Forbidden gap
- CuSe3Br: 2.0 eV
- UCuSn: 0 eV
- Cu3ScS3: 1.86 eV
- CuAl: 0 eV